Experimental results

When Zr3N4 (cubic (c-Zr3N4)) is measured, the bulk modulus is 219 GPa. When Ca (isothermal) is measured, the bulk modulus is 18.7 GPa. Researchers measured CaO (lime, adiabatic, 298 K) and found that its bulk modulus is 112 GPa. When Fe (from single-crystal elastic constants) is measured, the bulk modulus is 173 GPa. When CdTiO3 (perovskite, adiabatic aggregate value) is measured, the bulk modulus is 212 GPa. Researchers measured CsBr (Pm-3m, CsCl structure, adiabatic, 300 K) and found that its bulk modulus is 15.36 GPa. Researchers measured LaCO3F (P-62c, bastnäsite, third-order Birch-Murnaghan fit, 298 K) and found that its bulk modulus is 105 GPa. Researchers measured Zr (P63/mmc, hcp) and found that its bulk modulus is 104 GPa. When MgGa2O4 (Fd-3m, spinel, derived from measured elastic constants) is measured, the bulk modulus is 192 GPa. When PbTe (303 K) is measured, the bulk modulus is 41.1 GPa. Researchers measured Hf (P63/mmc, hcp) and found that its bulk modulus is 108 GPa. Researchers measured Mg2SiO4 (Pnma, forsterite, adiabatic) and found that its bulk modulus is 128.2 GPa. Researchers measured Pt (isothermal, reduced from shock-wave data, 300 K) and found that its bulk modulus is 276.4 GPa. When Hg (rhombohedral) is measured, the bulk modulus is 38.2 GPa. Researchers measured HgTe and found that its bulk modulus is 47.59 GPa. When CaO (isothermal, 300 K) is measured, the bulk modulus is 110.6 GPa.